Experimental results

Measurements on Ta2Al (298 K) yield a formation enthalpy of -34.2 kJ/mol.